Measured properties

Re (approximate value, 298 to 500 K) by measurement -> thermal conductivity 46 W/(m K)
Zn (P63/mmc, polycrystal, hcp, 200 K) by measurement -> thermal conductivity 122 W/(m K)
ZrSiO4 (I41/amd, zircon, along c, 298 K) by measurement -> thermal conductivity 4.8 W/(m K)
Au (289 K) by measurement -> thermal conductivity 339 W/(m K)
Ga (along b, 293 K) by measurement -> thermal conductivity 88.47 W/(m K)
SiO2 (amorphous, fused silica, rounded to one digit) by measurement -> thermal conductivity 1 W/(m K)
Tl (298 K) by measurement -> thermal conductivity 46 W/(m K)
Mo (solid at melting point, 2880 K) by measurement -> thermal conductivity 87 W/(m K)
KAl3Si3O10(OH)2 (muscovite) by measurement -> thermal conductivity 2.21 W/(m K)
NaCl (at either 0 C or 20 C, 273 to 293 K) by measurement -> thermal conductivity 7.11 W/(m K)
Si0.635Ge0.365 (lattice part) by measurement -> thermal conductivity 4.31 W/(m K)
Sn (473 K) by measurement -> thermal conductivity 60.9 W/(m K)
Fe3O4 (magnetite, 473 K) by measurement -> thermal conductivity 4.5 W/(m K)
In2Se3 (α1, hexagonal, lattice part, 300 K) by measurement -> thermal conductivity 1.05 W/(m K)
Lu1.5Yb1.5Al5O12 (garnet, 50% Yb-doped) by measurement -> thermal conductivity 7.1 W/(m K)
Zn (473 K) by measurement -> thermal conductivity 105.6 W/(m K)
BeO (ceramic, 99.5% purity, density 2.80 g/cm3, 373 K) by measurement -> thermal conductivity 167 W/(m K)
Al23O27N5 (ceramic, cubic ALON, 300 K) by measurement -> thermal conductivity 12.6 W/(m K)
Pt (293 K) by measurement -> thermal conductivity 69.92 W/(m K)
AlN (ceramic, sintered ceramic) by measurement -> thermal conductivity 100 W/(m K)
HgSe (2.1e+17 carriers per cm³, n-type, carriers at 4.2 K, 300 K) by measurement -> thermal conductivity 1.7 W/(m K)
Si0.5Ge0.5 (298 K) by measurement -> thermal conductivity 6 W/(m K)
Nb (superconducting state; typical value, depends on purity and specimen size, 0.4 K) by measurement -> thermal conductivity 0.5 W/(m K)
ZrN (typical recommended value, 1273 K) by measurement -> thermal conductivity 23.5 W/(m K)